composition & method & reflectance [%] \\
\hline
Ir (at 600 nm) & experiment & 72 \\
Ca3Al2O6 (at 589 nm) & experiment & 6.9 \\
Ni (at 700 nm, polished surface) & experiment & 69 \\
Rh (at 650 nm, polished surface, 293 K) & experiment & 81 \\
As4S5 (at 600 nm, uzonite, R2, polished section) & experiment & 19.3 \\
BaTiO3 (at 10000 nm, polished surface) & experiment & 6 \\
Pt (film, at 800 nm, freshly evaporated mirror coating) & experiment & 78.5 \\
Rh (at 632 nm) & experiment & 79 \\
As8S9 (P2/c, at 400 nm, alacranite, R1, lower of two polarisations) & experiment & 13 \\
Pb3Sn4FeSb2S14 (at 700 nm, cylindrite, R2, higher of two polarisations) & experiment & 33.8 \\
Ag2HgS2 (P21/c, at 420 nm, imiterite, R2, higher of two polarised values) & experiment & 33.8 \\
Pt (at 589.3 nm) & experiment & 73 \\
Ag (Fm-3m, at 550 nm, fcc) & experiment & 94 \\
Rh (film, at 1500 nm, freshly evaporated opaque film) & experiment & 87.7 \\
Tb22Fe67Co11 (amorphous, film, at 780 nm) & experiment & 60 \\
Zn (at 2000 nm, polished surface) & experiment & 94 \\
Cu2FeSn3S8 (I41/a, at 580 nm, rhodostannite, R1, polished section of natural mineral) & experiment & 28.9 \\
Pt (film, at 400 nm, freshly evaporated) & experiment & 66.3 \\
Al (film, at 2000 nm) & experiment & 96.8 \\
Ag (film, at 10000 nm, fresh vacuum-deposited surface) & experiment & 98.9 \\
Cr (film, at 1240 nm, plated on stainless steel, 298 K) & experiment & 53 \\
SiC ((0001) face, at 400 nm, 298 K) & experiment & 22.5 \\
Al2O3 (at 14200 nm, reststrahlen peak maximum, 298 K) & experiment & 93 \\
PtS (at 589 nm, cooperite, Re' (extraordinary, oblique section); natural, 1.5 wt% Pd, 0.8 wt% Ni) & experiment & 45.85 \\